Reported measurements

| composition | unit cell, measured |
|---|---|
| AuCd3 (D0_21) | a = 8.147 Å, c = 8.511 Å |
| Na3PO4 | a = 10.75 Å, c = 6.82 Å |
| Pb5(AsO4)3Cl (P63/m, mimetite) | a = 10.26 Å, c = 7.44 Å |
| NaCa3(UO2)(CO3)3(SO4)F(H2O)4 (dehydrated schröckingerite, hexagonal, dehydrated over H2SO4) | a = 9.72 Å, c = 11.03 Å |
| DyCoO3 (powder, orthorhombic, nominal oxygen content) | a = 5.16 Å, b = 5.4 Å, c = 7.37 Å |
| Ni3Sn2 (P63/mmc, NiAs type (B8), partially filled, saturated with Sn) | a = 4.048 Å, c = 5.123 Å |
| U3O8 (β, orthorhombic) | a = 7.04 Å, b = 11.4 Å, c = 8.27 Å |
| SrFe8O13 (hexagonal) | a = 5.86 Å, c = 23.03 Å |
| Cu3SnS4 (I-42m, kuramite) | a = 5.445 Å, c = 10.75 Å |
| Nd2(SO4)3(H2O)5 (monoclinic C2/c) | a = 15.75 Å, b = 9.61 Å, c = 10.24 Å |
| Gd2Co14B (P42/mnm, tetragonal, 298 K) | a = 8.633 Å |
| K2PdCl4 (P4/mmm, K2PtCl4 type) | a = 7.05 Å, c = 4.1 Å |